Reported measurements

By experiment, one obtains for RbH a formation enthalpy of -54 kJ/mol.
By experiment, one obtains for P (red, triclinic, relative to white phosphorus, 298 K) a formation enthalpy of -18 kJ/mol.
Measurements on NbB2 (298 K) yield a formation enthalpy of -251 kJ/mol.
Measurements on TiS (P63/mmc, NiAs type, 298 K) yield a formation enthalpy of -272 kJ/mol.
By experiment, one obtains for RuSe2 (weighted average of second- and third-law evaluations, 298.15 K) a formation enthalpy of -175 kJ/mol.
Measurements on HfC (298 K) yield a formation enthalpy of -230 kJ/mol.
Measurements on Sr(NO3)2 (298.15 K) yield a formation enthalpy of -982 kJ/mol.
Measurements on Ca3Al2O6(H2O)6 (298 K) yield a formation enthalpy of -5550 kJ/mol.
By experiment, one obtains for Rb2S (298 K) a formation enthalpy of -348 kJ/mol.
By experiment, one obtains for In2Te (orthorhombic, 298 K) a formation enthalpy of -80 kJ/mol.
Measurements on YC2 (298 K) yield a formation enthalpy of -98 kJ/mol.
Measurements on Ca5Si6O17(H2O)3 (298 K) yield a formation enthalpy of -9940 kJ/mol.
By experiment, one obtains for FeBr3 (298 K) a formation enthalpy of -265 kJ/mol.
By experiment, one obtains for TlIO3 (298.15 K) a formation enthalpy of -267 kJ/mol.
Measurements on NbC (298 K) yield a formation enthalpy of -141 kJ/mol.
Measurements on Cr5O12 (298 K) yield a formation enthalpy of -2940 kJ/mol.
Measurements on MgSiO3 (298 K) yield a formation enthalpy of -1550 kJ/mol.
Measurements on HgBr2 (orthorhombic, 298.15 K) yield a formation enthalpy of -176 kJ/mol.
Measurements on LiBH4 (298 K) yield a formation enthalpy of -187 kJ/mol.
Measurements on CaCO3 (aragonite, 298 K) yield a formation enthalpy of -1210 kJ/mol.
By experiment, one obtains for TiC (298 K) a formation enthalpy of -186 kJ/mol.
By experiment, one obtains for ZnS (less stable of two crystalline forms, 298 K) a formation enthalpy of -193 kJ/mol.
Measurements on Ca4Al2Fe2O10 (298 K) yield a formation enthalpy of -5070 kJ/mol.
Measurements on Ni0.65Al0.35(CO3)0.025(SO4)0.15(OH)2(H2O)0.22 (layered double hydroxide) yield a formation enthalpy of -958 kJ/mol.